Reported measurements

composition	highest zone-centre phonon (lab-measured) [cm⁻¹]
AlN (P63mc, wurtzite, E1(LO))	917
SiC (R3m, 15R)	965
CoFe2O4 (highest Raman band, 298 K)	696
ZrTe3 (type B, Ag diatomic stretching mode)	216